Values from experiment

According to lab measurements, Al2BeO4 (chrysoberyl, isothermal, pressure derivative assumed 4) has a bulk modulus of 242 GPa.
According to lab measurements, Ag (isothermal) has a bulk modulus of 103 GPa.
In the laboratory, Ni (unmagnetised, soft, 293 K) shows a bulk modulus of 177 GPa.
According to lab measurements, CaCO3 (R-3c, calcite) has a bulk modulus of 67 GPa.
In the laboratory, Ag (Rydberg-Vinet fit, updated ruby pressure scale, 300 K) shows a bulk modulus of 97 GPa.
In the laboratory, Na (isothermal) shows a bulk modulus of 6.8 GPa.
In the laboratory, KAlSi3O8 (I4/m, hollandite-I, isothermal, K' = 4, 300 K) shows a bulk modulus of 201 GPa.
In the laboratory, AgCl (derived from single-crystal elastic constants, 295 K) shows a bulk modulus of 43 GPa.